Reported measurements

Q: What magnetic order has been measured for BiMnO3 (monoclinic perovskite)?
A: ferromagnetic.

Task: give the experimental result for GeFe2O4.
Answer: magnetic order antiferromagnetic

Task: give the experimental result for UAsTe (I4/mmm, UGeTe type).
Answer: magnetic order ferromagnetic

Q: What magnetic order has been measured for SeCuO3 (perovskite)?
A: ferromagnetic.

Q: What magnetic order has been measured for BiFeO3 (incommensurate)?
A: antiferromagnetic.

Q: What magnetic order has been measured for NiO (face-centered cubic)?
A: antiferromagnetic.

Q: What magnetic order has been measured for DyNi2B2C?
A: antiferromagnetic.

Q: What magnetic order has been measured for LuCrO3 (orthorhombic, canted)?
A: antiferromagnetic.

Task: give the experimental result for SmBaMn2O6 (A-site-ordered double perovskite).
Answer: magnetic order antiferromagnetic

Q: What magnetic order has been measured for ZnFe2O4 (Fd-3m, normal spinel, bulk)?
A: antiferromagnetic.

Task: give the experimental result for Fe2B (tetragonal).
Answer: magnetic order ferromagnetic

Q: What magnetic order has been measured for Ba3Cu2Fe24O41 (Z-type hexagonal ferrite)?
A: ferrimagnetic.